Reported measurements

Measurements on Si (p-type, electron-irradiated, Sn-doped, for vacancy-tin pair) yield a defect level above the valence band of 0.07 eV. By experiment, one obtains for Si (hole trap in p-type silicon, for Ti) a defect level above the valence band of 0.26 eV. Measurements on InP (film, single acceptor, hole trap, Rh on cation site, approximate value, for Rh) yield a defect level above the valence band of 0.73 eV. Measurements on Si (acceptor, substitutional, ion-implanted, annealed 900 C, for In) yield a defect level above the valence band of 0.16 eV. Measurements on Ge (double acceptor, second level, doubly ionized Zn2-, substitutional, for Zn) yield a defect level above the valence band of 0.09 eV. Measurements on Si (donor, for Mn-Au pair) yield a defect level above the valence band of 0.57 eV. Measurements on Si (B-line, ion-implanted, annealed 550-700 °C, for Si interstitial cluster) yield a defect level above the valence band of 0.52 eV. Measurements on Ge (ionization energy, for Zn) yield a defect level above the valence band of 0.03 eV. By experiment, one obtains for Si (electron-irradiated p-type Czochralski, for divacancy) a defect level above the valence band of 0.17 eV. Measurements on GaAs (acceptor, for Cu) yield a defect level above the valence band of 0.156 eV. By experiment, one obtains for Ge (substitutional, -/2- transition, for Cu) a defect level above the valence band of 0.33 eV. Measurements on Ge (Sb co-doped, for Cu) yield a defect level above the valence band of 0.04 eV.